Experimental results

Measurements on Er0.75Pr0.25 (polycrystal, average per rare-earth atom) yield an effective paramagnetic moment of 8.51 μB. By experiment, one obtains for (NH4)2Fe(SO4)2(H2O)6 (for Fe, 90 K) an effective paramagnetic moment of 5.37 μB. Measurements on EuB6 (for Eu) yield an effective paramagnetic moment of 7.76 μB. By experiment, one obtains for ErH2 (for Er) an effective paramagnetic moment of 9.8 μB. Measurements on CoCl2 (CdCl2 type, for Co) yield an effective paramagnetic moment of 5.26 μB. By experiment, one obtains for NpPd3 (P63/mmc, TiNi3 type, for Np) an effective paramagnetic moment of 2.8 μB. By experiment, one obtains for K2Cr(SO4)2(H2O)2 (for Cr, 90 K) an effective paramagnetic moment of 4.69 μB. By experiment, one obtains for CoS (P63/mmc, NiAs type, for Co) an effective paramagnetic moment of 1.7 μB. Measurements on NdRhPb (P-62m, ZrNiAl type, for Nd, along a) yield an effective paramagnetic moment of 3.83 μB. Measurements on GdCo2B2 (for Gd, along a) yield an effective paramagnetic moment of 8.05 μB. By experiment, one obtains for Mn0.0025Ag0.9975 (spin-glass alloy, clusters may enhance moment, for Mn) an effective paramagnetic moment of 4.5 μB. Measurements on ErBa2Cu3O7 (for Er) yield an effective paramagnetic moment of 9.4 μB. By experiment, one obtains for Ho2O2SO4 (powder, Curie-Weiss fit below 40 K, for Ho) an effective paramagnetic moment of 10.2 μB. Measurements on Dy0.4Ho0.6Al2 (average per rare-earth atom) yield an effective paramagnetic moment of 10.6 μB. By experiment, one obtains for Sr2VO4 (polycrystal, tetragonal, Curie-Weiss fit above 100 K, for V) an effective paramagnetic moment of 1.6 μB. Measurements on CuRh2O4 (for Cu, 800 to 1000 K) yield an effective paramagnetic moment of 2.2 μB. By experiment, one obtains for KRuF6 (for Ru, 90 K) an effective paramagnetic moment of 3.4 μB. By experiment, one obtains for CuSO4(H2O)5 (from single-temperature susceptibility, diamagnetic correction applied, for Cu, 293 K) an effective paramagnetic moment of 1.93 μB. By experiment, one obtains for KMnF5 (approximate value, for Mn) an effective paramagnetic moment of 3.9 μB. Measurements on Er (for Er, 298 K) yield an effective paramagnetic moment of 9.9 μB. By experiment, one obtains for K3W2Cl9 (for W, 300 K) an effective paramagnetic moment of 0.46 μB. By experiment, one obtains for DyRh2Ge2 (for Dy) an effective paramagnetic moment of 10.61 μB. Measurements on Fe(SO3F)3 (powder, for Fe) yield an effective paramagnetic moment of 5.33 μB. Measurements on UAl0.2Ni4.8 (F-43m, UNi5 type, for U) yield an effective paramagnetic moment of 3.7 μB. Measurements on CeAl (for Ce) yield an effective paramagnetic moment of 2.44 μB. Measurements on ErAl3 (for Er) yield an effective paramagnetic moment of 9.87 μB. Measurements on Ce (powder, from chi*T at this temperature, for Ce, 90 K) yield an effective paramagnetic moment of 1.8 μB. Measurements on UAs2 (P4/nmm, for U) yield an effective paramagnetic moment of 2.9 μB. Measurements on Cs2CoCl4 (average of principal values, for Co, 296.8 K) yield an effective paramagnetic moment of 4.46 μB. Measurements on DyBa2Cu3O6.82 (orthorhombic, as grown in O2, for Dy) yield an effective paramagnetic moment of 10.45 μB. By experiment, one obtains for U0.7Gd0.3Ga2 (P6/mmm, AlB2 type, average over U and Gd atoms) an effective paramagnetic moment of 4.1 μB. Measurements on Cr(NH3)5Br2 (for Cr, 90 K) yield an effective paramagnetic moment of 4.8 μB.